Laboratory data

NaCl (low impurity concentration limit, for Zn, 863 to 1073 K) was studied experimentally, and its activation energy of diffusion equals 1.03 eV.